Experimental results

Researchers measured SrTiO3 (tetragonal, approximate, pseudocubic subcell, below 107 K transition) and found that its unit cell is a = 3.897 Å, c = 3.899 Å. Researchers measured MgTb (Pm-3m, CsCl type) and found that its unit cell is a = 3.796 Å. Researchers measured Li2Sb (P-62m, Fe2P type) and found that its unit cell is a = 7.947 Å. Researchers measured CaCO3 (vaterite) and found that its unit cell is a = 4.11 Å, c = 8.51 Å. Researchers measured Ba8Pt4Sc3O17.5 (Pm-3m) and found that its unit cell is a = 8.153 Å. Researchers measured Pr0.67Sr0.33Mn0.9Fe0.1O3 (ceramic, orthorhombic perovskite, 298 K) and found that its unit cell is a = 5.454 Å, b = 7.709 Å, c = 5.48 Å. Researchers measured Bi2Pb2Te5 (P-3m1, film, Pb2Bi2Se5 type) and found that its unit cell is a = 4.46 Å, c = 17.5 Å. When AgO is measured, the unit cell is a = 5.85 Å, b = 3.48 Å, c = 5.5 Å. When Ni13P3Sn8 (powder, T4, triclinic Ni13P3Sn8 type) is measured, the unit cell is b = 21.356 Å. When HgBa2CuO4 (P4/mmm, oxygen content 4+δ) is measured, the unit cell is a = 3.883 Å, c = 9.513 Å. When Lu(NO3)3(H2O)3 is measured, the unit cell is a = 12.928 Å, b = 11.414 Å, c = 13.172 Å. When B (P-4n2, tetragonal, 298 K) is measured, the unit cell is a = 8.74 Å, c = 5.078 Å. Researchers measured HBO2 (orthorhombic, HBO2-III) and found that its unit cell is a = 8.03 Å, b = 9.69 Å, c = 6.25 Å. Researchers measured Y7Rh3 (P63mc, D10/2 (Th7Fe3 type)) and found that its unit cell is a = 9.793 Å, c = 6.196 Å. Researchers measured K2ZrSi3O9(H2O) (umbite) and found that its unit cell is a = 10.21 Å, b = 13.24 Å, c = 7.17 Å. Researchers measured FeSO4(H2O)7 (melanterite) and found that its unit cell is a = 14.072 Å, b = 6.503 Å, c = 11.041 Å. When Pd6PH0.39 (Pd6P type, at 800 kPa gas pressure) is measured, the unit cell is a = 5.685 Å, b = 9.464 Å, c = 8.21 Å. When Mg2SiO4 (olivine, 1173 K) is measured, the unit cell is a = 4.795 Å, b = 10.355 Å, c = 6.06 Å. When Yb (Im-3m, β (bcc), high-temperature phase, stable above 798 C) is measured, the unit cell is a = 4.44 Å. When PbO (powder, β-PbO type, from phase mixture with 4% Ti overall) is measured, the unit cell is a = 5.895 Å, b = 5.491 Å, c = 4.755 Å. When SrCO3 (strontianite (aragonite type)) is measured, the unit cell is c = 6.022 Å. When Pr3Ti2TaO11 is measured, the unit cell is a = 3.869 Å, b = 20.389 Å, c = 5.505 Å. Researchers measured LuFeZnO4 (R-3m, (1,1)-type) and found that its unit cell is c = 25.42 Å. When Ta2C (P63/mmc, Fe2N type) is measured, the unit cell is a = 3.106 Å, c = 4.93 Å.